Values from experiment

| composition | unit cell, lab-measured |
|---|---|
| Li2Sr3 (P42/mnm) | a = 9.628 Å, c = 8.55 Å |